Q: What density has been measured for CuBr?
A: 5 g/cm³.